| formula | breakdown field [MV/cm], experimental |
|---|---|
| Pb0.97La0.02(Zr0.33Sn0.55Ti0.12)O3 (ceramic, uncoated powder) | 0.122 |
| KAl2(AlSi3O10)(OH)2 (muscovite, natural sheet without iron oxide spots) | 2.08 |
| Gd2O3 (film, sol-gel spin-coated film, 100 nm, processed at 400 C, approximate value) | 3.5 |
| SiC (P63mc, 6H, donor density 3e16 cm-3, along c, 298 K) | 3 |
| SiC (4H, in the basal plane, 298 K) | 2.2 |
| SiC (film, 6H, maximum junction field at avalanche breakdown, net donor density above 1e17 cm-3, along c, 298 K) | 4.5 |
| Si (300 K) | 0.25 |
| SiO2 (amorphous, film, photo-CVD film on undoped InP) | 6 |
| SrTiO3 (approximate, depends strongly on impurities and flaws, 298 K) | 0.08 |
| SiC (4H, at doping of 1e17 cm-3, 298 K) | 3 |
| Al2O3 (ceramic, substrate ceramic) | 0.18 |
| Ba(Zr0.2Ti0.8)O3 (film, 350 nm film, magnetron sputtered) | 5.7 |
| SiC (6H, in the basal plane, 298 K) | 1.7 |
| Si3N4 (amorphous, film, thin film) | 10 |
| TiO2 (298 K) | 0.05 |
| SiC (6H, along c, 298 K) | 3 |
| SiC (R3m, 15R, avalanche breakdown, along c) | 5.4 |
| GaAs (F-43m, zincblende, 300 K) | 0.35 |
| Al2O3 (film, barrier-type anodic oxide, ~15 nm, MIM capacitor) | 8.77 |
| BN (film, hexagonal, CVD-grown multilayer, 10-11 layers) | 9.34 |
| RbCl (along [100], 298 K) | 0.83 |
| Ge (approximate, abrupt junction, impurity concentration 4e15 cm-3) | 0.2 |
| Al2O3 (ceramic, 99.6% alumina) | 0.22 |
| GaN (P63mc, wurtzite, approximate) | 3 |
| SiO2 (amorphous, film, deposited from TEOS, not thermally grown) | 10 |
| AlN (ceramic, typical dielectric strength, depends on sample thickness and flaws) | 0.15 |
| AlN (ceramic, commercial sintered grade) | 0.15 |
| Ge (avalanche, doping about 1e16 cm-3, 298 K) | 0.23 |
| SrBi2Ta2O9 (film, maximum, Pt electrodes) | 2.8 |
| GaN (approximate) | 3 |
| RbI (298 K) | 0.49 |
| LaAlO3 (film) | 4.3 |